Experimental results

As measured, KNiF3 (perovskite) is found to have a unit cell of a = 4.01 Å.